Measured properties

| formula | standard entropy [J/(mol K)], experimental |
|---|---|
| NaNO3 (α, 298 K) | 116.3 |
| Al2SiO4F2 (topaz, 298.15 K) | 105.4 |
| WC (298 K) | 32.091 |
| La (α, 298 K) | 56.902 |
| CaAl2(OH)8(H2O)6 (298 K) | 610 |
| Mo5Si3 (tetragonal, 298 K) | 207.9 |
| Cr23C6 (Fm-3m, D8_4 (listed as Cr4C), 298 K) | 613.6 |
| HgCl2 (298 K) | 144.5 |
| Na2SO3 (298.15 K) | 155 |
| KHF2 (298 K) | 104.6 |
| FeO (298.15 K) | 59.8 |
| Fe0.90S (pyrrhotite, 298.15 K) | 63.2 |
| GeI4 (cubic) | 268 |
| Na2S (298 K) | 98 |
| Bi2S3 (orthorhombic) | 200 |
| DyCl3(H2O)6 (298 K) | 401.7 |
| Li (bcc, 298 K) | 29.1 |
| MgI2 (P-3m1, 298 K) | 129.7 |
| HfC (298 K) | 41.173 |
| CdTe (298 K) | 100 |
| GaI3 (298 K) | 205 |
| InSe (rhombohedral, 298 K) | 81.6 |
| Th (Fm-3m, fcc, 298 K) | 51.8 |
| NaNO3 (298 K) | 116 |
| ZrF4 (298 K) | 104.6 |
| Fe2Si2O6 (Pbca, ferrosilite, 298 K) | 189.1 |
| CaC2 (I4/mmm, tetragonal C11, 298 K) | 70.3 |
| HgS (F-43m, β (metacinnabar, zincblende), 298 K) | 83.3 |
| MgO (periclase, coarse crystals, 298 K) | 26.94 |
| Na2HPO4(H2O)7 (monoclinic, 298 K) | 434 |
| BeI2 (tetragonal, 298 K) | 120.5 |
| CaO (Fm-3m, lime, 298.15 K) | 38.1 |